Values from experiment

- Fe3Al2(SiO4)3 (Ia-3d, at 589 nm, garnet, synthetic, anhydrous): refractive index (experimental) 1.832